Measured properties

As measured, Ca2Be4(PO4)3(OH)3(H2O)5 (P21/c, uralolite, X-ray density) is found to have a density of 2.2 g/cm³.
LiHSO4 (286 K) was studied experimentally, and its density equals 2.1 g/cm³.
As measured, Cu(NH3)4SO4(H2O) (298 K) is found to have a density of 1.8 g/cm³.
AsS (realgar, 298 K) was studied experimentally, and its density equals 3.6 g/cm³.